Experimental results

Q: What Curie temperature has been measured for Co0.579Al0.421 (Pm-3m, B2, approximate value, Co-rich CoAl phase)?
A: 153 °C.

Task: give the experimental result for CoPt (polycrystal, cast and annealed, 77 wt% Pt).
Answer: Curie temperature 480 °C

Q: What Curie temperature has been measured for Mn0.55Al0.45 (polycrystal, body-centered tetragonal, metastable phase, nominal composition, aged at 500 C for 1 h)?
A: 350 °C.

Task: give the experimental result for Co0.96Sb0.04 (approximate, 8 wt% Sb, solid solubility limit).
Answer: Curie temperature 990 °C

Q: What Curie temperature has been measured for Nd2Fe7Co7B?
A: 627 °C.

Q: What Curie temperature has been measured for Mn0.5Zn0.5Fe2O4 (ceramic, spinel)?
A: 110 °C.

Q: What Curie temperature has been measured for Fe80P13C7 (amorphous, rapidly quenched, on heating)?
A: 340 °C.

Q: What Curie temperature has been measured for Y3Fe5O12 (garnet)?
A: 290 °C.